Reported measurements

formula & method & hyperfine field [kOe] \\
\hline
Co (hcp, domain wall center, for Co, 4.2 K) & experiment & 225.7 \\
Ni3(Fe(CN)6)2 (for Fe) & experiment & 269 \\
La0.8Sr0.2CoO3 (dilute Fe probe on Co site, magnetically ordered state, same value for x = 0.2-0.5, for Fe) & experiment & 320 \\
NpMn2 (polycrystal, Laves phase, Np site, approximate, for Np) & experiment & 400 \\
Gd0.1Pd0.9 (for Gd, 4.2 K) & experiment & 100 \\
ZnFe2O4 (Fd-3m, spinel, for Fe, 4.2 K) & experiment & 502 \\
Co (fcc, for Co, 0 K) & experiment & 217.5 \\
Fe2Hf (P63/mmc, C14, 181Ta probe on Hf site, for Ta, 298 K) & experiment & 85 \\
EuB6 (for Eu, 4.2 K) & experiment & 262 \\
Fe2(SO4)3 (monoclinic, saturation value, for Fe) & experiment & 556 \\
Tm3Fe5O12 (Ia-3d, garnet, second of two Tm sites, for Tm, 20 K) & experiment & 810 \\
YBa2(Cu0.91Fe0.09)3O6.5 (Cu(2) site, for Fe, 4.1 K) & experiment & 514 \\